[lab-measured] Mg0.30Zn0.70O (P63mc, film, wurtzite, direct, on quartz substrate, transmission, 298 K): optical gap = 3.91 eV
[lab-measured] Na0.873K0.027Ba0.1Nb0.855Sb0.045Ti0.1O3 (ceramic, direct-gap Tauc extrapolation, UV-visible Tauc plot): optical gap = 3.34 eV
[lab-measured] TiO2 (powder, from absorption edge, diffuse reflectance): optical gap = 3.2 eV
[lab-measured] AlSb (300 K): optical gap = 1.74 eV
[lab-measured] TiO2 (film, indirect, doped with 0.25 at.% Sm, spray-pyrolysed): optical gap = 3.33 eV
[lab-measured] Cu2O (film, annealed at 900 °C in vacuum, transmittance Tauc plot): optical gap = 2.19 eV
[lab-measured] CuGaSe2 (film, selenised metal precursor film): optical gap = 1.58 eV
[lab-measured] P2O5 (amorphous, UV absorption edge): optical gap = 8.6 eV